- U (298 K): linear thermal expansion coefficient (lab-measured) 13.9 10⁻⁶/K
- La0.7Ca0.3CrO3 (ceramic, 1273 K): linear thermal expansion coefficient (lab-measured) 10.2 10⁻⁶/K